compound, source, band gap [eV]
"CdSe (direct, 298 K)", measured, 1.74
"CuInSe2 (free-exciton line plus 7.5 meV binding energy, photoluminescence, 4.2 K)", measured, 1.05
"ReSi1.75 (film, indirect, polycrystalline film, optical)", measured, 0.12
"GaAs0.8935N0.0065Sb0.1 (film, direct, E0 transition, spectroscopic ellipsometry)", measured, 1.22
"AlAs (F-43m, zincblende, indirect, cryogenic temperature)", measured, 2.23
"SiC (6H, indirect)", measured, 3.02
"LuRhO3 (distorted perovskite, approximate, p-type)", measured, 2.2
"ZnSe (direct, two-photon spectroscopy, 6 K)", measured, 2.82
CdTe (unstressed), measured, 1.5
"Se (amorphous, red amorphous, 0 K)", measured, 2.31
"CuInS2 (film, 1e+16 carriers per cm³, sulfurized Cu-rich precursor)", measured, 1.52
"Fe2O3 (α, approximate value)", measured, 2.1
"GaFeO3 (approximate value, photocatalyst sample)", measured, 2.7
"CuGaSe2 (chalcopyrite, direct)", measured, 1.65
"Cu2S (γ (chalcocite), optical edge, direct or indirect nature disputed, 300 K)", measured, 1.2
Cu2Se, measured, 1.4
Ga0.5In0.5Sb, measured, 0.43
CdSnP2, measured, 1.2
BaTa2O6 (orthorhombic), measured, 4.1
GaP (p-type electrode), measured, 2.3
Ne (solid), measured, 21.7
InAs0.82Sb0.18 (300 K), measured, 0.23
"CdTe (direct, exciton position extrapolated to 300 K plus binding energy, reflectance, 300 K)", measured, 1.53
"MoSe2 (2H, bulk, indirect)", measured, 1.1